Reported measurements

As measured, KF (fcc, extrapolated from room temperature to static limit, zero-point motion removed, 0 K) is found to have a unit cell of a = 5.3 Å. As measured, Rb8Sn44 (clathrate type I, 298 K) is found to have a unit cell of a = 12.051 Å. SmH2 (Fm-3m, CaF2 type) was studied experimentally, and its unit cell equals a = 5.363 Å. Cs2AgBi(NO2)6 was studied experimentally, and its unit cell equals a = 11.19 Å. As measured, K2Pt3SnS6 (hexagonal) is found to have a unit cell of a = 7.08 Å, c = 12.83 Å. As measured, NbB2 (hexagonal) is found to have a unit cell of a = 3.111 Å. TlBr (cubic) was studied experimentally, and its unit cell equals a = 3.97 Å. PtSb (P63/mmc, NiAs type) was studied experimentally, and its unit cell equals a = 4.13 Å, c = 5.482 Å. As measured, K2Th(MoO4)3 (monoclinically distorted scheelite, cell with beta 105.80 deg) is found to have a unit cell of a = 17.626 Å, b = 12.135 Å, c = 5.363 Å. AgI (Im-3m, powder, alpha, bcc, 623 K) was studied experimentally, and its unit cell equals a = 5.095 Å. As measured, CuP2 (mP12, CuP2 type) is found to have a unit cell of a = 5.802 Å, b = 4.807 Å, c = 7.525 Å. As measured, BaCu8As4 (I4/m) is found to have a unit cell of a = 10.455 Å, c = 3.969 Å. As measured, SiC (141R, hexagonal axes) is found to have a unit cell of a = 3.079 Å, c = 355.04 Å. As measured, K2BaFe(NO2)6 (J2_1 or related) is found to have a unit cell of a = 10.43 Å. As measured, Na4CoO4 (triclinic) is found to have a unit cell of a = 8.65 Å, b = 5.7 Å, c = 6.4 Å. TiS2 (P-3m1, CdI2 type) was studied experimentally, and its unit cell equals a = 3.413 Å, c = 5.717 Å. Ca3(Co0.986Ga0.014)2O6 (hexagonal cell, 298 K) was studied experimentally, and its unit cell equals a = 9.094 Å, c = 10.441 Å. Si (P63/mmc, αLa type (hP4), metastable, retained after high pressure, 298 K) was studied experimentally, and its unit cell equals a = 3.8 Å, c = 6.28 Å. As measured, La2O3 (hexagonal) is found to have a unit cell of a = 3.937 Å, c = 6.13 Å. As measured, Al0.9991Ti0.0009 (Fm-3m, fcc) is found to have a unit cell of a = 4.049 Å. As measured, SrThF6 (P63/mmc, LaF3 type (tysonite)) is found to have a unit cell of a = 4.133 Å, c = 7.342 Å. As measured, Tl0.409Rb0.409Fe1.563Se2 (I4/m, powder, I4/m Fe-vacancy-ordered 245 phase, majority phase in phase-separated crystals, along c, 500 K) is found to have a unit cell of c = 14.405 Å. As measured, Rb4Ge2S6 (monoclinic) is found to have a unit cell of a = 13.43 Å, b = 6.898 Å, c = 11.15 Å. Ce3PtIn11 was studied experimentally, and its unit cell equals a = 4.687 Å, c = 16.842 Å. As measured, Eu2AlO3N (I4/mmm) is found to have a unit cell of a = 3.682 Å, c = 12.38 Å. As measured, RbCl (fcc, 298 K) is found to have a unit cell of a = 6.59 Å. As measured, CsInSn2Se6 (trigonal) is found to have a unit cell of a = 10.652 Å, c = 9.688 Å. NH4Cl (Fm-3m, β, NaCl type) was studied experimentally, and its unit cell equals a = 6.55 Å. As measured, Na4SnSe4 (tetragonal) is found to have a unit cell of a = 8.167 Å, c = 7.266 Å. Co (Fm-3m, β, A1 (fcc), phase stable above 422 C) was studied experimentally, and its unit cell equals a = 3.569 Å. As measured, NH4NiAlF6 (Fd-3m, RbNiCrF6 type) is found to have a unit cell of a = 9.96 Å. As measured, MoIr (ε, MgCd type) is found to have a unit cell of a = 2.752 Å, b = 4.804 Å, c = 4.429 Å.